Reported measurements

BeO (ceramic, 99.5% purity beryllia) was studied experimentally, and its thermal conductivity equals 2.4 W/(cm K).
As measured, SiC (P63mc, 6H, n-type, N and Al impurities about 1e19 per cm3, in the basal plane, 79 K) is found to have a thermal conductivity of 24 W/(cm K).
As measured, SiC (6H, 600 K) is found to have a thermal conductivity of 1.1 W/(cm K).
As measured, SiC (ceramic, pressureless sintered with aids, density 3.13 g/cm3) is found to have a thermal conductivity of 0.6 W/(cm K).
GaN (film, 3e+18 carriers per cm³, n-type, HVPE film on sapphire, 300 K) was studied experimentally, and its thermal conductivity equals 1.1 W/(cm K).
As measured, Al2O3 is found to have a thermal conductivity of 0.16 W/(cm K).
As measured, BN (F-43m, ceramic, zincblende, sintered powder compact, highest reported, natural isotope abundance, 298 K) is found to have a thermal conductivity of 1.8 W/(cm K).
As measured, Ta (purity at least 99.9%, 8 K) is found to have a thermal conductivity of 0.89 W/(cm K).
As measured, H2O (ice, 173 K) is found to have a thermal conductivity of 0.037 W/(cm K).
As measured, RbBr (Fm-3m, rocksalt, 298 K) is found to have a thermal conductivity of 0.038 W/(cm K).
Pt (76 K) was studied experimentally, and its thermal conductivity equals 0.83 W/(cm K).
As measured, Y (α, 298 K) is found to have a thermal conductivity of 0.17 W/(cm K).